Laboratory data

According to lab measurements, Pr0.75Sr0.25MnO3 has a linear thermal expansion coefficient of 10.2 10⁻⁶/K.

According to lab measurements, BaPrCo1.8Sc0.2O6 (double perovskite, oxygen-deficient (O6-delta), high-temperature range, may include chemical expansion, 573 to 1273 K) has a linear thermal expansion coefficient of 25.8 10⁻⁶/K.

According to lab measurements, Al2O3 (ceramic, sintered grade, density 3.9 g/cm3) has a linear thermal expansion coefficient of 6 10⁻⁶/K.

In the laboratory, W (700 K) shows a linear thermal expansion coefficient of 4.7 10⁻⁶/K.

According to lab measurements, NbC (face-centred cubic) has a linear thermal expansion coefficient of 6.84 10⁻⁶/K.

In the laboratory, NaTh2(PO4)3 (along [001], 143 to 1323 K) shows a linear thermal expansion coefficient of 8 10⁻⁶/K.

According to lab measurements, S (orthorhombic, 293 K) has a linear thermal expansion coefficient of 64.13 10⁻⁶/K.

According to lab measurements, V (1500 K) has a linear thermal expansion coefficient of 14.1 10⁻⁶/K.

According to lab measurements, Al2O3 (sapphire, along c) has a linear thermal expansion coefficient of 8 10⁻⁶/K.

According to lab measurements, SiC (373 to 1173 K) has a linear thermal expansion coefficient of 4.74 10⁻⁶/K.

According to lab measurements, KAlSi3O8 (adularia, principal axis nearly along a, along principal axis 1) has a linear thermal expansion coefficient of 19 10⁻⁶/K.

According to lab measurements, Re (P63/mmc, hcp (A3), in the basal plane, 293 to 1273 K) has a linear thermal expansion coefficient of 6.8 10⁻⁶/K.

In the laboratory, YBa2Cu4O8 (along a, 293 K) shows a linear thermal expansion coefficient of 8 10⁻⁶/K.

In the laboratory, C (diamond, type IIA) shows a linear thermal expansion coefficient of 1.02 10⁻⁶/K.

In the laboratory, GaN (P63mc, wurtzite, along c, 700 to 750 K) shows a linear thermal expansion coefficient of 6.1 10⁻⁶/K.

In the laboratory, Co (313 K) shows a linear thermal expansion coefficient of 13.36 10⁻⁶/K.

According to lab measurements, SiC (hexagonal, plateau value between about 400 and 800 K, along c) has a linear thermal expansion coefficient of 4.68 10⁻⁶/K.

In the laboratory, Te (hexagonal, in the basal plane, 300 K) shows a linear thermal expansion coefficient of 27.2 10⁻⁶/K.

According to lab measurements, Cr5Si3 (993 to 1343 K) has a linear thermal expansion coefficient of 14.2 10⁻⁶/K.

In the laboratory, ZrMo2O8 (cubic γ, 2 to 200 K) shows a linear thermal expansion coefficient of -6.9 10⁻⁶/K.

According to lab measurements, Pb (99.87 K) has a linear thermal expansion coefficient of 25.36 10⁻⁶/K.

According to lab measurements, Mg (hexagonal) has a linear thermal expansion coefficient of 24.8 10⁻⁶/K.

In the laboratory, CdTe (300 K) shows a linear thermal expansion coefficient of 5 10⁻⁶/K.

In the laboratory, Al (200 K) shows a linear thermal expansion coefficient of 20.009 10⁻⁶/K.